Experimental results

La (enthalpy of atomisation at 298 K, 298 K) was studied experimentally, and its cohesive energy equals 435 kJ/mol.

As measured, Dy (atomization enthalpy at 298 K, not 0 K, 298 K) is found to have a cohesive energy of 290 kJ/mol.

As measured, Cs (standard enthalpy of atomisation at 298.15 K, 298 K) is found to have a cohesive energy of 76 kJ/mol.

As measured, Pb (Fm-3m, fcc, standard enthalpy of atomisation, 298 K) is found to have a cohesive energy of 195 kJ/mol.

Li (Im-3m, bcc, enthalpy of formation of monatomic gas) was studied experimentally, and its cohesive energy equals 162 kJ/mol.

As measured, In (sublimation enthalpy) is found to have a cohesive energy of 237 kJ/mol.

As measured, Ta (0 K) is found to have a cohesive energy of 781 kJ/mol.

As measured, B (standard enthalpy of atomisation from standard state, not 0 K) is found to have a cohesive energy of 560 kJ/mol.